Experimental results

According to lab measurements, LiTaO3 (at 633 nm, r113 (r13), 298 K) has a Pockels coefficient of 8 pm/V.